Experimental results

Researchers measured EuB2O4 (Pbcn) and found that its density is 4.61 g/cm³.
Researchers measured CaB2O4 (IV, high-pressure form made at 25-40 kbar) and found that its density is 3.426 g/cm³.
When MnTiO3 (R-3, pyrophanite) is measured, the density is 4.57 g/cm³.
When Li2SiF6(H2O)2 (285 K) is measured, the density is 2.33 g/cm³.
Researchers measured Hg (solid, 234.25 K) and found that its density is 14.2 g/cm³.
Researchers measured Cu2ZnSnSe4 (tetragonal, calculated from X-ray cell) and found that its density is 5.69 g/cm³.
When K (bcc, 293 K) is measured, the density is 0.88 g/cm³.
Researchers measured ZrSiO4 (I41/amd, zircon, calculated from X-ray cell) and found that its density is 4.668 g/cm³.